Reported measurements

compound, source, isomer shift [mm/s]
"FeS2 (Pa-3, pyrite, against metallic iron, for Fe, 300 K)", experimental, 0.314
"Ir (193Ir 139 keV line, against 193Os/Os source, for Ir, 4.2 K)", experimental, 0.019